Measured properties

- WSi2 (I4/mmm, at 193.7 nm, C11b, along c): refractive index (measured) 1.073
- Y3Al5O12 (Ia-3d, at 633 nm, garnet): refractive index (measured) 1.82
- SrCO3 (at 589 nm, strontianite, middle principal value): refractive index (measured) 1.667
- SiO2 (C2/c, at 589 nm, coesite, average over directions): refractive index (measured) 1.59
- RbTiOPO4 (at 1064.4 nm, least principal value, 298 K): refractive index (measured) 1.7652
- (UO3)2(V2O5)3(H2O)15 (at 589 nm, least principal value): refractive index (measured) 1.817
- (NH4)2Cu(SO4)2(H2O)6 (at 589 nm, middle principal value, 298 K): refractive index (measured) 1.5007
- NiTh(NO3)6(H2O)8 (at 589 nm, least principal value): refractive index (measured) 1.527